Experimental results

[experimental] FeO (Fm-3m, wustite, NaCl type, Fe-deficient, Fe0.83-0.95O): unit cell = a = 4.3 Å
[experimental] Ba8Pd3.8Ge42.2 (clathrate type I, 298 K): unit cell = a = 10.775 Å
[experimental] Sm2Fe16.5Ti0.5N3.2 (powder, nitrided 20 h at 500 C, nominal composition): unit cell = a = 8.768 Å, c = 12.736 Å
[experimental] Ca2PO4Cl: unit cell = a = 6.19 Å, b = 6.98 Å, c = 10.82 Å
[experimental] KFe2(H2O)2Nb(PO4)2O2 (olmsteadite): unit cell = a = 7.512 Å, b = 10 Å, c = 6.492 Å
[experimental] Be(OH)2 (behoite): unit cell = a = 4.53 Å, b = 4.621 Å, c = 7.038 Å
[experimental] PdSn2 (tetragonal polyfluorite type): unit cell = a = 6.546 Å, c = 24.57 Å
[experimental] Ta4Ni2N (Fd-3m, eta (filled Ti2Ni type)): unit cell = a = 11.52 Å
[experimental] Ce3B2N4 (orthorhombic): unit cell = b = 6.316 Å
[experimental] Si (Ia-3, BC8, phase formed at high pressure): unit cell = a = 6.64 Å
[experimental] CoSb2 (marcasite): unit cell = b = 6.42 Å
[experimental] Nd2S3 (α): unit cell = c = 4.029 Å
[experimental] Cu26Ta2Ge6S32 (ceramic, cubic, hot-pressed at 750 C): unit cell = a = 10.688 Å
[experimental] GaN (P63mc, wurtzite, 298 K): unit cell = a = 3.189 Å, c = 5.185 Å
[experimental] Cu3TlSe2 (Ag3CsS2 type): unit cell = a = 15.213 Å, c = 8.394 Å
[experimental] AgI (α, 419 K): unit cell = a = 5.058 Å
[experimental] PdO (P42/mmc, tetragonal, 1971 measurement): unit cell = a = 3.043 Å, c = 5.336 Å
[experimental] KGaAs2O7 (triclinic): unit cell = a = 6.271 Å, b = 6.376 Å, c = 8.169 Å
[experimental] SrMg2Sb2 (P-3m1, Al2CaSi2 type): unit cell = a = 4.7 Å, c = 7.83 Å
[experimental] Cr23C6 (complex fcc): unit cell = a = 10.659 Å
[experimental] Mn2GeO4 (modified spinel): unit cell = a = 6.025 Å, b = 12.095 Å, c = 8.752 Å
[experimental] Fe2TiO4 (Fd-3m, ulvospinel): unit cell = a = 8.53 Å
[experimental] TmRu3B2 (P6/mmm, hexagonal CeCo3B2 type): unit cell = c = 3.01 Å
[experimental] GdCuGe (P6/mmm, AlB2 type): unit cell = a = 4.228 Å, c = 3.796 Å